Reported measurements

[measured] Zn0.93Co0.07O (film, direct, nominal 7% Co doping, UV-Vis Tauc plot): optical gap = 3.12 eV
[measured] AgGaS2 (I-42d, film, chalcopyrite, polycrystalline, nonstoichiometric, measured composition Ag0.7GaS1.5, optical absorption edge): optical gap = 2.65 eV